compound	volume thermal expansion coefficient (measured) [10⁻⁶/K]
Zn (273 to 373 K)	89.1
K2SO4 (78 to 195 K)	70